- RbCrI3 (powder, β, 293 K): monoclinic angle β (lab-measured) 96 °
- Pb5.92Bi2.06S9 (aschamalmite): monoclinic angle β (lab-measured) 91 °
- Al(UO2)2(PO4)2(OH)(H2O)8 (threadgoldite, monoclinic): monoclinic angle β (lab-measured) 111 °
- K3BP3O9(OH)3 (monoclinic): monoclinic angle β (lab-measured) 118 °
- (NH4)2Se(SO3)2: monoclinic angle β (lab-measured) 102 °
- Pb9Sb10S23ClO0.5 (pillaite): monoclinic angle β (lab-measured) 100 °
- NaAlSi2O6 (polycrystal, jadeite, recovered from high pressure, in multiphase aggregate): monoclinic angle β (lab-measured) 107 °
- (NH3OH)Br (solid, monoclinic): monoclinic angle β (lab-measured) 121 °
- CaSiO3 (α, monoclinic S3_3 type): monoclinic angle β (lab-measured) 95 °
- NH4La(SO4)2(H2O)4: monoclinic angle β (lab-measured) 97 °
- Eu2O2SO4 (powder): monoclinic angle β (lab-measured) 107 °
- Na2Mg3Al2Si8O22(OH)2 (glaucophane II, 298 K): monoclinic angle β (lab-measured) 104 °
- Fe5C2 (monoclinic): monoclinic angle β (lab-measured) 98 °
- AgAlP2Se6 (monoclinic): monoclinic angle β (lab-measured) 98 °
- Pb7Sb8S19 (heteromorphite): monoclinic angle β (lab-measured) 91 °
- NiCl2(H2O)2 (I2/m setting): monoclinic angle β (lab-measured) 92 °